| formula | saturation moment per atom [μB], experimental |
|---|---|
| Fe72Pt28 (atomically disordered, 4.2 K) | 2.13 |
| Fe (saturation, low temperature) | 2.22 |